According to lab measurements, MnGeO3 (Pbca, orthopyroxene (enstatite type), first Mn sublattice, for Mn, 4.2 K) has an ordered moment of 4.27 μB.
In the laboratory, RbFeF3 (for Fe) shows an ordered moment of 4.6 μB.
In the laboratory, MnF2 (tetragonal, for Mn) shows an ordered moment of 5 μB.
In the laboratory, Y2Fe14B (Fe1 site, for Fe, 4.2 K) shows an ordered moment of 2.15 μB.
In the laboratory, Fe2F5(H2O)2 (powder, Fe2+, for Fe, 4.2 K) shows an ordered moment of 3.8 μB.
In the laboratory, Fe4N (Pm-3m, γ' antiperovskite, face-centre site Fe II, for Fe) shows an ordered moment of 2.01 μB.
According to lab measurements, CeAg2In (Fm-3m, L2_1 (Heusler), for Ce) has an ordered moment of 0.97 μB.
In the laboratory, KFeS2 (for Fe, 77 K) shows an ordered moment of 2.37 μB.
In the laboratory, Cu2OSeO3 (powder, total ordered moment per Cu, two-sublattice ferrimagnetic model, for Cu) shows an ordered moment of 0.61 μB.
In the laboratory, UAs (Fm-3m, rock-salt, antiferromagnetic phase between 66 and 128 K, for U) shows an ordered moment of 1.93 μB.
According to lab measurements, YFe10.2Si1.8 (I4/mmm, powder, ThMn12 type, 8j site, shared with Si, for Fe, along c, 298 K) has an ordered moment of 1.41 μB.
According to lab measurements, Y2Fe14B (16k2 site, for Fe, 4.2 K) has an ordered moment of 2.25 μB.
According to lab measurements, Nd3Co13B2 (2e site, for Nd, 295 K) has an ordered moment of 1.5 μB.
In the laboratory, ErTiO3 (polycrystal, antiparallel to Er moments, for Ti) shows an ordered moment of 0.7 μB.
According to lab measurements, CeTiO3 (Pnma, orthorhombic perovskite, G-type order between 80 and 116 K, for Ti, 80 to 116 K) has an ordered moment of 0.4 μB.
According to lab measurements, Tm (for Tm, 4.2 K) has an ordered moment of 7 μB.
According to lab measurements, Cr (for Cr) has an ordered moment of 0.59 μB.
According to lab measurements, MnF2 (P42/mnm, rutile, extrapolated to 0 K, for Mn) has an ordered moment of 4.98 μB.
According to lab measurements, MnI2 (CdI2 type, for Mn) has an ordered moment of 4.6 μB.
In the laboratory, NiS2 (composite of 1.0 and 0.6 muB components, below weak-ferromagnetic transition, non-unique structure, for Ni) shows an ordered moment of 1.17 μB.
In the laboratory, La0.5Ca0.5MnO3 (Pnma, re-entrant ferromagnetic phase, cooled in 7 T, warmed in 3 T, for Mn, 175 K) shows an ordered moment of 3.08 μB.
In the laboratory, Mn1.13Pt0.87 (P4/mmm, CuAuI type, for Mn, 298 K) shows an ordered moment of 3.9 μB.
In the laboratory, NaMnP (P4/nmm, PbFCl type, extrapolated to 0 K, for Mn) shows an ordered moment of 3.65 μB.
In the laboratory, Ce2Fe14BH3.7 (P42/mnm, 16k1 site, for Fe, 30 K) shows an ordered moment of 2.05 μB.
According to lab measurements, SrFe2As2 (orthorhombic, approximate, for Fe) has an ordered moment of 1 μB.
According to lab measurements, Fe3Al (ordered, Fe_II site (four Al near neighbours), some atomic disorder likely, for Fe) has an ordered moment of 1.46 μB.
According to lab measurements, Mn (γ (fcc), approximate, for Mn) has an ordered moment of 2.1 μB.
In the laboratory, PrFe2Ge2 (for Pr, along c, 4.2 K) shows an ordered moment of 2.75 μB.
In the laboratory, Lu2Fe14B (Fe4 site (8j2), for Fe, 77 K) shows an ordered moment of 3.6 μB.
In the laboratory, MnPt3 (Pm-3m, Cu3Au type, for Mn) shows an ordered moment of 3.6 μB.
In the laboratory, Co2SiO4 (Pnma, orthorhombic, for Co, 4.2 K) shows an ordered moment of 3.3 μB.
According to lab measurements, K2MnF4 (tetragonal, for Mn) has an ordered moment of 4.5 μB.